Measurements on Zr (293 K) yield a thermal conductivity of 21.4 W/(m K). By experiment, one obtains for SnSe (Pnma, lattice part, n-type, Br-doped, approximate, along perpendicular to layers, 298 K) a thermal conductivity of 0.9 W/(m K). By experiment, one obtains for SiO2 (amorphous, fused silica, 273 K) a thermal conductivity of 1.32 W/(m K). By experiment, one obtains for Zr (polycrystal, 200 K) a thermal conductivity of 25.2 W/(m K). By experiment, one obtains for B4C (ceramic, rhombohedral, technical-grade ceramic, approximate guide value, 293 K) a thermal conductivity of 29 W/(m K). Measurements on ZrNi0.8Pd0.2Sn (half-Heusler, 298 K) yield a thermal conductivity of 5.9 W/(m K). Measurements on TiO2 (not direction-resolved, 250 K) yield a thermal conductivity of 9.3 W/(m K). By experiment, one obtains for HfNiSn (F-43m, MgAgAs type, approximate value, 298 K) a thermal conductivity of 7 W/(m K). Measurements on Mg0.167Ni0.167Cu0.167Co0.167Zn0.167Sc0.167O yield a thermal conductivity of 1.68 W/(m K). Measurements on V2O5 (923 K) yield a thermal conductivity of 2.8 W/(m K). By experiment, one obtains for ZnO (P63mc, polycrystal, wurtzite, fully dense, 473 K) a thermal conductivity of 17.05 W/(m K). Measurements on GaN (film, cross-plane, MOCVD film, 773 K) yield a thermal conductivity of 51 W/(m K). By experiment, one obtains for MnO2 (298 K) a thermal conductivity of 7.234 W/(m K). Measurements on CaF2 (Fm-3m, fluorite, 273 K) yield a thermal conductivity of 10.3 W/(m K). Measurements on SiO2 (amorphous, 473 K) yield a thermal conductivity of 1.46 W/(m K). Measurements on Cu0.787Ni0.213 (composition converted from weight %, 293.15 K) yield a thermal conductivity of 33.7 W/(m K). By experiment, one obtains for CuGe2P3 (F-43m, E1, F-43m, 300 K) a thermal conductivity of 3.2 W/(m K). By experiment, one obtains for Al2O3 (ruby, ruby laser crystal) a thermal conductivity of 32 W/(m K). By experiment, one obtains for KGd(WO4)2 (monoclinic, along [010], 300 K) a thermal conductivity of 3.8 W/(m K). Measurements on Ti (1273 K) yield a thermal conductivity of 23 W/(m K). Measurements on Hf (293 K) yield a thermal conductivity of 22.4 W/(m K). Measurements on KF (298 K) yield a thermal conductivity of 7.11 W/(m K). Measurements on CoSi yield a thermal conductivity of 19 W/(m K). Measurements on PbSe (250 K) yield a thermal conductivity of 2 W/(m K). Measurements on Ni0.78Cr0.22 (approximate, composition converted from wt%, 573 K) yield a thermal conductivity of 17 W/(m K). Measurements on SnO2 (tetragonal, along c, 298 K) yield a thermal conductivity of 51.4 W/(m K). By experiment, one obtains for Sn (273 K) a thermal conductivity of 65.8 W/(m K). Measurements on Fe (pure, 293 K) yield a thermal conductivity of 72.7 W/(m K). Measurements on SiO2 (amorphous, film, sputtered, about 1000 nm thick, 2210 kg/m3, 300 K) yield a thermal conductivity of 1.22 W/(m K). By experiment, one obtains for CaCO3 (R-3c, calcite, along c, 303 K) a thermal conductivity of 4.98 W/(m K). Measurements on Gd (P63/mmc, hcp, 298 K) yield a thermal conductivity of 10.5 W/(m K). Measurements on MgO (ceramic, 300 K) yield a thermal conductivity of 37 W/(m K).